Values from experiment

According to lab measurements, Ba0.5Ca0.5Nb2O6 has a ferroelectric Curie temperature of 140 °C.

According to lab measurements, BaTi0.89Sn0.11O3 has a ferroelectric Curie temperature of 40 °C.

According to lab measurements, (NH4)HSO4 (upper Curie point) has a ferroelectric Curie temperature of -3 °C.

In the laboratory, PbNb2O6 (orthorhombic, related to tetragonal tungsten bronze) shows a ferroelectric Curie temperature of 570 °C.

In the laboratory, BaTiO3 (approximate, stress-free bulk, cubic to tetragonal) shows a ferroelectric Curie temperature of 120 °C.

In the laboratory, SrBi5Ti4FeO18 (layer-structure oxide, approximate; ferroelectricity marked uncertain) shows a ferroelectric Curie temperature of 580 °C.

According to lab measurements, LiTaO3 (lithium niobate type) has a ferroelectric Curie temperature of 665 °C.

In the laboratory, BaTi0.9Zr0.1O3 (ceramic, rhombohedral) shows a ferroelectric Curie temperature of 83 °C.